{"formula": "Fe (from room-temperature elastic constants, elastic, 298 K)", "source": "experimental", "Debye temperature [K]": 461}
{"formula": "C (Fd-3m, diamond, fit to heat capacity over a wide temperature range, pre-1926 data, calorimetric)", "source": "experimental", "Debye temperature [K]": 1860}
{"formula": "Sr8Ga16Ge30 (calorimetric)", "source": "experimental", "Debye temperature [K]": 288}
{"formula": "Ge (Fd-3m, diamond structure, low-temperature limit, calorimetric)", "source": "experimental", "Debye temperature [K]": 366}